Laboratory data

SrTiO3 (Pm-3m, perovskite, cubic, 298 K) | measured | volume thermal expansion coefficient 24.7 10⁻⁶/K
Mg2SiO4 (γ, approximate high-temperature value) | measured | volume thermal expansion coefficient 26 10⁻⁶/K
Al | measured | volume thermal expansion coefficient 70 10⁻⁶/K
CaAl2Si2O8 (298 K) | measured | volume thermal expansion coefficient 14 10⁻⁶/K
MnO (400 K) | measured | volume thermal expansion coefficient 36.8 10⁻⁶/K
Mo (three times linear coefficient, 293 K) | measured | volume thermal expansion coefficient 15.9 10⁻⁶/K
LiNbO3 (trigonal, 298 K) | measured | volume thermal expansion coefficient 38.3 10⁻⁶/K
Mg2SiO4 (olivine, 293 K) | measured | volume thermal expansion coefficient 24 10⁻⁶/K
Fe2SiO4 (fayalite, 293 to 673 K) | measured | volume thermal expansion coefficient 28.4 10⁻⁶/K